Researchers measured Mg4Al2(OH)12(CO3)(H2O)3 (quintinite-3T) and found that its unit cell is a = 10.56 Å, c = 22.71 Å.

Researchers measured SrBi2Ta1.8W0.2O9 (ceramic, sintered at 1200 C) and found that its unit cell is a = 5.52 Å, b = 5.51 Å, c = 25.09 Å.

When Ca4La6(SiO4)6O (P63/m, apatite) is measured, the unit cell is a = 9.64 Å, c = 7.13 Å.

Researchers measured Ga (orthorhombic, A-centred) and found that its unit cell is a = 4.53 Å, b = 4.52 Å, c = 7.66 Å.

When Cu6PbO2(SeO3)2Cl5 (allochalcoselite, monoclinic) is measured, the unit cell is a = 18.47 Å, b = 6.15 Å, c = 15.31 Å.

Researchers measured RbBe2F5 and found that its unit cell is c = 6.12 Å.

Researchers measured Sm0.33TaO3 (tetragonal perovskite) and found that its unit cell is a = 3.89 Å, c = 7.75 Å.

Researchers measured Cd4Mo15Se19 (hexagonal) and found that its unit cell is a = 10.03 Å, c = 56.89 Å.